- Hf (polycrystal, 97% Hf, 2.8% Zr): Young's modulus (measured) 141 GPa